When Al2SiO5 (Pnma, sillimanite, 298 K) is measured, the heat capacity is 124.52 J/(mol K).
Researchers measured Eu (293 K) and found that its heat capacity is 26.9 J/(mol K).
Researchers measured TiC (298 K) and found that its heat capacity is 33.51 J/(mol K).
Researchers measured Mg (mean over temperature range, 293 to 324 K) and found that its heat capacity is 24.9 J/(mol K).
Researchers measured W (bcc) and found that its heat capacity is 24.7 J/(mol K).
Researchers measured MgO and found that its heat capacity is 37.4 J/(mol K).
Researchers measured CaMoO4 (298 K) and found that its heat capacity is 117.2 J/(mol K).
Researchers measured MgO (298 K) and found that its heat capacity is 37.15 J/(mol K).
Researchers measured Sb (293 K) and found that its heat capacity is 25.3 J/(mol K).
Researchers measured Mg2Si (powder, 298.15 K) and found that its heat capacity is 67.76 J/(mol K).
Researchers measured Ce (293 K) and found that its heat capacity is 25.8 J/(mol K).
When Lu (298 K) is measured, the heat capacity is 26.3 J/(mol K).
Researchers measured V (bcc, mean over range, 293 to 373 K) and found that its heat capacity is 25.6 J/(mol K).
Researchers measured Y2O3 (cubic) and found that its heat capacity is 99 J/(mol K).
When Ag (approximate, constant pressure) is measured, the heat capacity is 25.3 J/(mol K).
Researchers measured BaF2 (Fm-3m, fluorite, 300 K) and found that its heat capacity is 72 J/(mol K).
When ZnSO4(H2O)6 (C2/c, 298 K) is measured, the heat capacity is 358 J/(mol K).
Researchers measured Fe and found that its heat capacity is 25.16 J/(mol K).
When AlCl3 (273 K) is measured, the heat capacity is 87.65 J/(mol K).
Researchers measured MnO (300 K) and found that its heat capacity is 44.8 J/(mol K).
When MgCl2(H2O)4 (295.5 K) is measured, the heat capacity is 240.3 J/(mol K).
Researchers measured Fe3Si (293 K) and found that its heat capacity is 98.3 J/(mol K).
Researchers measured Nb (273 to 373 K) and found that its heat capacity is 23 J/(mol K).
Researchers measured Al2O3 (alundum, 298 K) and found that its heat capacity is 79.5 J/(mol K).
Researchers measured Na2CO3 (constant value over the range, 288 to 371 K) and found that its heat capacity is 121 J/(mol K).
Researchers measured CeNi5 (298.15 K) and found that its heat capacity is 154.9 J/(mol K).
Researchers measured Se (amorphous, glassy state near Tg, 304 K) and found that its heat capacity is 26.1 J/(mol K).
When AgNO3 (323 K) is measured, the heat capacity is 104 J/(mol K).
When Na2S2O3(H2O)5 (solid) is measured, the heat capacity is 372 J/(mol K).
Researchers measured CuSO4(H2O) (298 K) and found that its heat capacity is 130.98 J/(mol K).
When C (hexagonal, 293 K) is measured, the heat capacity is 8.29 J/(mol K).
Researchers measured GaSb (listed as cv, 300 K) and found that its heat capacity is 47.8 J/(mol K).